Na (standard sublimation enthalpy) was studied experimentally, and its cohesive energy equals 108.7 kJ/mol.